Values from experiment

Experiment gives CeAl3(OH)6(PO4)2 (florencite) a density of 3.58 g/cm³.

Experiment gives KH2PO4 (I-42d, tetragonal) a density of 2.338 g/cm³.

Experiments find that Fe (99.95% pure) has a density of 7.9 g/cm³.

Experiment gives USi2 (P6/mmm, β, AlB2 type) a density of 9.25 g/cm³.

Experiments find that Co(NH4)2(SO4)2(H2O)6 has a density of 1.9 g/cm³.

Experiments find that Al2(OH)3PO4 (augelite) has a density of 2.77 g/cm³.

Experiments find that ReSi has a density of 13.04 g/cm³.

Experiments find that Al4SiO8 (mullite, orthorhombic, 298 K) has a density of 3.124 g/cm³.

Experiment gives Ag2BaSnS4 (orthorhombic) a density of 4.99 g/cm³.

Experiments find that Na4Al3Si3O12Cl (P-43n, sodalite, from X-ray cell) has a density of 2.306 g/cm³.

Experiments find that CaTiO3 (theoretical (fully dense) density) has a density of 4.018 g/cm³.

Experiments find that Rb2Te has a density of 3.62 g/cm³.

Experiments find that Be2SiO4 (phenakite, natural gem, specific gravity) has a density of 3 g/cm³.

Experiment gives Fe6Ge4Li (C2/m, monoclinic, directly measured, not X-ray density) a density of 7.1 g/cm³.

Experiments find that Kr (solid) has a density of 3.13 g/cm³.

Experiments find that Na0.35Ca0.65Al1.65Si2.35O8 (labradorite) has a density of 2.7 g/cm³.